Measured properties

Measurements on CoFe2O4 (self-diffusion, for Co, 1353 K) yield a diffusion coefficient of 2.7e-11 cm²/s.
By experiment, one obtains for Fe (Fm-3m, γ, dilute solid solution, for Ni, 1373 K) a diffusion coefficient of 8e-12 cm²/s.